Laboratory data

As measured, Cu5.9Ag1.3Pb1.2Bi11.2S22 (paderaite) is found to have a unit cell of a = 28.44 Å, b = 3.9 Å, c = 17.55 Å.
As measured, PbNd2Se4 (I-43d, Th3P4 type) is found to have a unit cell of a = 8.968 Å.
As measured, AlFe (Pm-3m, powder, B2, before milling, long-range order parameter 0.885) is found to have a unit cell of a = 2.917 Å.
PbTlAgAs2S5 (hatchite, triclinic) was studied experimentally, and its unit cell equals a = 9.22 Å, b = 7.84 Å, c = 8.06 Å.